## CuF2 (298 K)
Experimental results
formation enthalpy: -531 kJ/mol

## Pt(OH)2 (298 K)
Experimental results
formation enthalpy: -351.5 kJ/mol